| compound | superconducting temperature [K], experimental |
|---|---|
| LiTi2O4 | 14 |
| YBa2Cu3O7 (film, zero resistance; onset 102 K; oxygen-deficient O7-δ, minor barium copper oxide phase) | 92 |
| Tl2Ba2CaCu2O8 (Tl-2212) | 112 |
| Bi2Sr2CaCu2O8 (2212, oxygen content not fixed) | 85 |
| CW2 (cubic fcc) | 5.2 |
| YBa2Cu3O7 (film, pulsed laser deposited) | 90 |
| ZrB12 (cubic dodecaboride) | 5.85 |
| YBa2Cu3O7 (film, on Si with double oxide buffer layer) | 87 |
| CaBaLaCu3O7 (tetragonal, approximate, single-phase composition disputed) | 80 |
| P3Pd7 (low-temperature phase) | 0.7 |
| Yb0.15Tm0.85Ni2B2C | 2 |
| YBa2Cu3O6.85 (ceramic, orthorhombic, oxygen content 6.8-6.9) | 92 |
| Bi2Sr2CaCu2O8.135 (film, 1.4e+21 carriers per cm³, underdoped; oxygen content inferred from Tc) | 84.5 |
| HgBa2Ca2Cu3O8 | 132 |
| CNb (Fm-3m, B1) | 11.5 |
| Bi2Sr2CaCu2O8 (Bi2212, optimally doped, oxygen content nominal) | 90 |
| Ti3Ir (Pm-3n, A15) | 4.3 |
| Tm2Fe3Si5 (P4/mnc, Sc2Fe3Si5 type, upper transition; re-enters normal state at 1.1 K) | 1.3 |
| TlBa2CaCu2O7 (film, epitaxial, annealed in O2 and Tl2O vapor at 800 C, approximate) | 97 |
| Mo0.219Re0.192Ru0.201Rh0.196Pt0.191 (hcp) | 0.82 |
| YBa2Cu3O7 (Pmmm) | 94 |
| Mo0.42Re0.58 (P42/mnm, D8b) | 8.4 |
| Ti0.3V0.7 (bcc) | 8 |
| Bi2Sr2CaCu2O8 (nominal oxygen content) | 92 |